Experimental results

K2Ag2GeS4 (monoclinic) by measurement -> unit cell a = 13.293 Å, b = 6.359 Å, c = 12.401 Å
SrFeF5 (monoclinic) by measurement -> unit cell a = 14.65 Å, b = 7.23 Å, c = 7.03 Å